Reported measurements

Ge30Se70 (amorphous, 293 K) by measurement -> Young's modulus 17.9 GPa
ZnS (sphalerite) by measurement -> Young's modulus 70.1 GPa
SiC (ceramic, α, extrapolated to zero porosity) by measurement -> Young's modulus 430 GPa
Mo (bcc, from measured elastic constants, along [001]) by measurement -> Young's modulus 394 GPa
BeO (ceramic, 99.5% BeO) by measurement -> Young's modulus 352 GPa
Si (film, LPCVD polysilicon, n-doped) by measurement -> Young's modulus 169 GPa
Mo2BC by measurement -> Young's modulus 460 GPa
Ti (300 K) by measurement -> Young's modulus 114.6 GPa